Experimental results

formula	static permittivity (measured)
ZnTe (low frequency, unclamped)	10.1
KNbO3 (orthorhombic, clamped, along z, 298 K)	24